Values from experiment

By experiment, one obtains for In0.58Ga0.42As0.9P0.1 (direct) a band gap of 0.8 eV.

Measurements on Sr2Ta2O7 (layered perovskite) yield a band gap of 4.6 eV.

Measurements on BaSi2 (film, indirect; absorption edge minus assumed 25 meV phonon energy, optical transmission) yield a band gap of 1.3 eV.

Measurements on CdSe (298 K) yield a band gap of 1.7 eV.

Measurements on In0.66Ga0.34As (direct, from critical-point fit, spectral ellipsometry, 298 K) yield a band gap of 0.6 eV.

By experiment, one obtains for AlN (P63mc, wurtzite, direct, excitonic contribution near edge, optical absorption, 300 K) a band gap of 6.2 eV.

Measurements on BN (hexagonal, approximate) yield a band gap of 5.9 eV.

By experiment, one obtains for AlAs (indirect, approximate) a band gap of 2.1 eV.